Reported measurements

KHF2 (I4/mcm, KHF2 type, tetragonal, for K-F) was studied experimentally, and its bond length equals 2.77 Å.